Measured properties

[measured] GaAs (film, 1e+16 carriers per cm³, MOCVD-grown GaAs, metal deposited in UHV, with Tm): Schottky barrier for electrons = 0.72 eV
[measured] Si (chemically prepared surface, with Mo, 300 K): Schottky barrier for electrons = 0.59 eV
[measured] TiO2 (P42/mnm, rutile, n-type, in hydrogen atmosphere, with Ru): Schottky barrier for electrons = 0 eV
[measured] SrTiO3 ((001) face, Nb-doped substrate, SrO-terminated interface, epitaxial SrRuO3 film, local barrier, with SrRuO3): Schottky barrier for electrons = 1.28 eV
[measured] SiC (F-43m, 3C, n-type, before barrier increase on sintering, with Pt): Schottky barrier for electrons = 0.95 eV
[measured] ZnO ((11-20) face, as-grown surface, with Ag): Schottky barrier for electrons = 0.92 eV
[measured] Si ((100) face, top diode of implanted Si/CoSi2/Si, ideality 1.05, with CoSi2): Schottky barrier for electrons = 0.67 eV
[measured] GaAs (n-type, ideality factor 1.05, with Au): Schottky barrier for electrons = 0.783 eV
[measured] GaN (film, 28 nm Au film, with Au): Schottky barrier for electrons = 1.05 eV
[measured] Si (n-type, with Cu): Schottky barrier for electrons = 0.77 eV
[measured] Al0.48In0.52As (n-type, approximate, with Au): Schottky barrier for electrons = 0.8 eV
[measured] Ge (n-type, sputtered nitride, with TiN0.8): Schottky barrier for electrons = 0.45 eV
[measured] ZnO (film, organic solvent cleaned, ideality factor 1.7, with Pd): Schottky barrier for electrons = 0.63 eV
[measured] Al0.48In0.52As (n-type, with Al): Schottky barrier for electrons = 0.56 eV
[measured] Si (n-type, with Hf, 300 K): Schottky barrier for electrons = 0.58 eV
[measured] Ge (n-type; average where reported values spread, with W, 300 K): Schottky barrier for electrons = 0.48 eV
[measured] Si ((111) face, n-type, vacuum-cleaved surface, with Ag): Schottky barrier for electrons = 0.79 eV
[measured] InP (n-type, metal deposited at 77 K substrate temperature, MIS-like interface, with Pd): Schottky barrier for electrons = 0.96 eV
[measured] Si ((001) face, n-type, extrapolated to ideality factor 1, laterally homogeneous, with Au, 100 to 350 K): Schottky barrier for electrons = 0.85 eV
[measured] CdS (with Au): Schottky barrier for electrons = 0.67 eV
[measured] InP (n-type, highest reported value, with Cu, 300 K): Schottky barrier for electrons = 0.42 eV
[measured] Si (n-type Si, with Pd2Si): Schottky barrier for electrons = 0.74 eV
[measured] Si (n-type, same on (111) and (100), with PtSi): Schottky barrier for electrons = 0.84 eV
[measured] TiO2 (film, approximate, after annealing in air at 250 C, with Au): Schottky barrier for electrons = 0.9 eV